Reported measurements

Q: What superconducting temperature has been measured for NbSe2 (monolayer, 2H, CVD-grown monolayer)?
A: 1 K.